Laboratory data

According to lab measurements, La4Ge3S12 (rhombohedral, 200 K) has a density of 4.372 g/cm³. According to lab measurements, TiF4 has a density of 2.79 g/cm³.